HoB12
Energy gap: 0 eV

TaB2
Energy gap: 0 eV